Measured properties

CdS by measurement -> static permittivity 8.28
KAlSi3O8 (orthoclase, var. adularia, at radio frequencies, along b) by measurement -> static permittivity 5.8
CaGe2O5 (ceramic, at 10 GHz) by measurement -> static permittivity 10.9
Y2Ba0.7Sr0.3ZnO5 (at 10.8 GHz) by measurement -> static permittivity 16.7
Bi0.47Na0.47Ba0.06TiO3 (ceramic, perovskite, poled, constant stress, perpendicular to poling axis) by measurement -> static permittivity 733
NaNO2 (orthorhombic, unclamped, along axis 3) by measurement -> static permittivity 5
Y2Ba0.7Sr0.3Cu0.15Zn0.85O5 (ceramic, microwave frequency) by measurement -> static permittivity 16.5
Pb3Fe2WO9 (ceramic, small-signal, approximate, 298 K) by measurement -> static permittivity 2000